Values from experiment

composition & method & band gap [eV] \\
\hline
Nb2O5 (orthorhombic) & experiment & 3.5 \\
SbSI (P21, ferroelectric, indirect, light polarised perpendicular to c, indirect absorption edge analysis, in the basal plane, 93 K) & experiment & 2.0 \\
Si (indirect, exciton effects included, optical absorption, 291 K) & experiment & 1.1 \\
InP (F-43m, zincblende, direct, from excitonic gap, 1.6 K) & experiment & 1.4 \\
CdTe (F-43m, film, zincblende, laser-annealed film, square-root photoresponse plot, photocurrent spectrum) & experiment & 1.4 \\
CeFe4P12 (filled skutterudite, NMR) & experiment & 0.1 \\
InN (approximate, degenerate n-type, Urbach tails add uncertainty, photoluminescence) & experiment & 0.7 \\
Ga0.51In0.49P (film, undoped, sublattice-ordered, MOCVD at 700 C) & experiment & 1.8 \\